Q: What refractive index has been measured for InN (3e+20 carriers per cm³, at 1000 nm, heavily doped, 300 K)?
A: 2.56.

Q: What refractive index has been measured for AlSb (film, at 3000 nm)?
A: 3.1.

Q: What refractive index has been measured for SiO2 (at 589 nm, α-quartz, in the basal plane, 293 K)?
A: 1.5443.

Q: What refractive index has been measured for Al2O3 (R-3c, corundum, average index)?
A: 1.77.

Q: What refractive index has been measured for VNb2O7 (at 671 nm, greatest principal value)?
A: 2.28.

Task: give the experimental result for NaPO3 (amorphous, at 589 nm, Graham's salt glass).
Answer: refractive index 1.482

Q: What refractive index has been measured for MoSi2 (I4/mmm, at 590.4 nm, C11b, along c)?
A: 4.755.

Q: What refractive index has been measured for MgSiF6(H2O)6 (at 589 nm, middle principal value)?
A: 1.3439.

Q: What refractive index has been measured for Al2(SO4)(OH)4(H2O)7 (at 589 nm, aluminite, Newhaven specimen, least principal value)?
A: 1.459.

Task: give the experimental result for Pb3CuCl2O2(OH)2 (at 589 nm, chloroxiphite, middle principal value).
Answer: refractive index 2.24

Q: What refractive index has been measured for GaN (P63mc, at 360 nm, wurtzite)?
A: 2.6.

Q: What refractive index has been measured for TiO2 (P42/mnm, at 589 nm, rutile, typical value, along c)?
A: 2.903.

Task: give the experimental result for Na3AlF6 (film, at 600 nm, cryolite).
Answer: refractive index 1.35

Task: give the experimental result for MnSn(BO3)2 (at 589 nm, middle principal value).
Answer: refractive index 1.854

Task: give the experimental result for PbMoO4 (at 670.8 nm, wulfenite, in the basal plane, 298 K).
Answer: refractive index 2.402

Task: give the experimental result for K2SiO3(H2O) (at 589 nm, middle principal value).
Answer: refractive index 1.5